Laboratory data

formula & method & static permittivity \\
\hline
PbZn0.25Mn0.25Nb0.5O3 (ceramic, cubic perovskite, approximate value, 163 K) & experiment & 50 \\
YTi0.5W0.5O4 (ceramic, microwave frequency) & experiment & 19.3 \\
Pb0.25Ca0.75(Ca0.33Nb0.67)O3 (ceramic, perovskite, microwave frequency, >94% dense) & experiment & 41.97 \\
PbTiO3 (ceramic, perovskite, practical ceramic, possibly modified) & experiment & 190 \\
SnO2 (P42/mnm, rutile, at 1-5 x 10^8 Hz, along c) & experiment & 9 \\
LiNbO3 (high frequency, clamped, in the basal plane) & experiment & 43 \\
Ba4.2(Sm0.7La0.3)9.2Ti18O54 (ceramic, microwave frequency) & experiment & 88 \\
Bi0.47Na0.4465Ag0.0235Ba0.06TiO3 (ceramic, at 1 kHz, 298 K) & experiment & 919 \\
SiO2 (amorphous, fused silica, at 60 Hz) & experiment & 3.7 \\
BaSO4 (barite, at 400 MHz; brachy axis, along a) & experiment & 7.65 \\
NaCl (Fm-3m, NaCl structure, 75 K) & experiment & 5.54 \\
BiFeO3 (made by combustion synthesis) & experiment & 46 \\
C (diamond, at 60 Hz) & experiment & 5.68 \\
BaZrO3 (ceramic, at 1 MHz) & experiment & 32 \\
Ba(Tb0.5Ta0.5)O3 (ceramic, microwave frequency) & experiment & 36 \\
BeO (ceramic, commercial substrate, density 2.9 g/cm3, at MHz frequency) & experiment & 6.5 \\
ZnTe (high frequency, clamped) & experiment & 10.1 \\
Al2O3 (at 3 GHz, 298 K) & experiment & 8.79 \\
K0.465Na0.465Li0.07NbO3 (ceramic, perovskite, 298 K) & experiment & 950 \\
Sr0.25Ba0.75Nb2O6 (clamped (constant strain), along c, 298 K) & experiment & 160 \\
PbZr0.23Ti0.77O3 (film, MOCVD film, 220 nm thick) & experiment & 400 \\
Y3Al5O12 (Ia-3d, ceramic, garnet) & experiment & 10.8 \\
Ba0.5Sr0.5TiO3 (film, at 1 MHz, sol-gel film, planar capacitor, 298 K) & experiment & 2714 \\
SiO2 (amorphous, film, thermal oxide grown on Si) & experiment & 3.9 \\